formula & method & unit cell \\
\hline
U (α) & experiment & a = 2.855 Å, b = 5.859 Å, c = 4.958 Å \\
Cu1.79S (digenite, deformed fluorite type) & experiment & a = 5.569 Å \\
Ca5(SiO4)2(SO4) (ternesite, setting with c < a < b) & experiment & b = 15.398 Å \\
KTiOAsO4 (powder) & experiment & a = 13.146 Å, b = 6.584 Å, c = 10.771 Å \\